Laboratory data

Task: give the experimental result for Al2O3 (at 10600 nm).
Answer: extinction coefficient 0.136

Task: give the experimental result for As2Se3 (amorphous, film, at 632.8 nm, 250 nm film).
Answer: extinction coefficient 0.07655

Task: give the experimental result for Au (at 800 nm).
Answer: extinction coefficient 4.654

Q: What extinction coefficient has been measured for Ir (at 1240 nm)?
A: 7.31.

Task: give the experimental result for Ga (at 436 nm, solid, melted between cover glasses and recrystallised).
Answer: extinction coefficient 3.94

Q: What extinction coefficient has been measured for Au (film, at 1500 nm, evaporated, annealed at 400 C, 293 K)?
A: 10.4.

Q: What extinction coefficient has been measured for Ag (film, at 400 nm)?
A: 1.9.

Q: What extinction coefficient has been measured for B (R-3m, polycrystal, at 450 nm, beta-rhombohedral, 298 K)?
A: 1.

Q: What extinction coefficient has been measured for GaAs (at 774.9 nm, chemically polished)?
A: 0.066.

Task: give the experimental result for SiO2 (amorphous, at 10000 nm, vitreous silica).
Answer: extinction coefficient 0.28

Q: What extinction coefficient has been measured for Au (at 1550 nm)?
A: 10.1.

Q: What extinction coefficient has been measured for SiO (amorphous, film, at 619.9 nm)?
A: 0.01175.